Measured properties

- CdTe (F-43m, zincblende, donor, Cd site, 1s ground state, for Al): defect level below the conduction band (experimental) 14 meV
- SiC (P63mc, 4H, donor, cubic site, N_D 3.8e18 cm-3, for N): defect level below the conduction band (experimental) 98 meV
- SiC (P63mc, 6H, donor, one of three levels, for P): defect level below the conduction band (experimental) 92 meV
- SiC (4H, donor, carbon site, approximate, for N): defect level below the conduction band (experimental) 100 meV
- GaN (donor, S on N site, near sulfide-treated surface, for S): defect level below the conduction band (experimental) 59 meV
- SiC (P63mc, 6H, donor, hexagonal site, N at this site 1.2e16 cm-3, for N): defect level below the conduction band (experimental) 80 meV
- GaN (donor, tentative impurity identification, for O): defect level below the conduction band (experimental) 33 meV
- Si (donor, valley-orbit split excited 1s(T2) state, for P): defect level below the conduction band (experimental) 34 meV